Measured properties

formula	density (experimental) [g/cm³]
(NH4)2Mg(SO4)2(H2O)6 (P21/c, boussingaultite, artificial crystals)	1.722
Po (simple cubic, 298 K)	9.14
ZnFe4(SO4)6(OH)2(H2O)18 (P-1, zincocopiapite)	2.181
CuSO4(H2O)5 (chalcanthite, 298 K)	2.28